Laboratory data

- ZnSe (F-43m, sphalerite): density (measured) 5.28 g/cm³